Values from experiment

By experiment, one obtains for Pd3Si (cementite (D011)) a unit cell of a = 5.735 Å, b = 7.555 Å, c = 5.26 Å.

Measurements on GdCo1.33Sn4.33 (PrRh1.33Sn4.33 type) yield a unit cell of a = 9.518 Å.

Measurements on NiSb (P63/mmc, NiAs type (B8), 50 at.% Sb) yield a unit cell of a = 3.942 Å, c = 5.155 Å.

Measurements on Ba4BiPb2TlO12 (powder, orthorhombic) yield a unit cell of a = 6.077 Å, b = 6.059 Å, c = 8.558 Å.

By experiment, one obtains for Si (FCC lattice) a unit cell of a = 5.431 Å.

Measurements on SrB2O4 (IV (cubic)) yield a unit cell of a = 9.222 Å.

By experiment, one obtains for NbC (δ) a unit cell of a = 4.47 Å.

Measurements on UO3 (ε, triclinic) yield a unit cell of a = 4.002 Å, b = 3.841 Å, c = 4.165 Å.

By experiment, one obtains for LaNiBN (tetragonal) a unit cell of c = 7.582 Å.

Measurements on Cd0.6Fe1.4SnS4 yield a unit cell of a = 10.51 Å.

Measurements on MgO (Fm-3m, rocksalt) yield a unit cell of a = 4.24 Å.

By experiment, one obtains for KCl (298 K) a unit cell of a = 6.28 Å.

Measurements on Cs2SiF6 (Fm-3m, K2PtCl6 type) yield a unit cell of a = 8.88 Å.

By experiment, one obtains for NaV2O5 a unit cell of a = 11.312 Å, b = 3.611 Å, c = 4.803 Å.

By experiment, one obtains for In1.93As0.07S3 (γ-In2S3 type, trigonal, 298 K) a unit cell of a = 3.8 Å, c = 9.04 Å.

By experiment, one obtains for GaN (hexagonal, in-plane interatomic distance on (0001) surface) a unit cell of a = 3.19 Å.